Energy gap
- AgInGeSe₄: 1.58 eV
- Tl₂GeTe₅: 0.17 eV